Reported measurements

compound & method & static permittivity \\
\hline
Ba4LaSnNb3O15 (ceramic, microwave frequency) & experiment & 39 \\
GaP (cubic, constant stress) & experiment & 11.1 \\
Se (amorphous, approximate value) & experiment & 6 \\
HgCl2 & experiment & 6.52 \\
Pb(Zr0.3478Ti0.3922Ni0.052Zn0.0347Nb0.1733)O3 (ceramic, tetragonal perovskite, at 1 kHz, 1.66 um grains, 95% dense, 298 K) & experiment & 1600 \\
Tb2O3 (cubic, bulk value) & experiment & 13.3 \\
SiO2 (amorphous, fused silica, at 1 GHz, 773 K) & experiment & 3.78 \\
I2 (orthorhombic, along a, 300 K) & experiment & 6 \\
YBa2Cu3O6 (approximate value) & experiment & 20 \\
Ca4La2Ti5O17 (ceramic, at 3.3 GHz) & experiment & 73 \\
LiH (6Li isotope, 298 K) & experiment & 13.2 \\
Na0.43Ca0.57Al1.57Si2.43O8 (plagioclase (labradorite), radio frequency) & experiment & 6.61 \\